Measured properties

composition, source, refractive index
"Ag3AsS3 (at 10600 nm, in the basal plane, 293 K)", experimental, 2.7
"CdSe (film, at 3000 nm)", experimental, 2.45
"SiC (at 589 nm, least principal value)", experimental, 2.648
"SnO2 (at 589 nm, cassiterite, along c)", experimental, 2.101